Experimental results

[lab-measured] CsH2AsO4 (at 633 nm, in the basal plane): refractive index = 1.572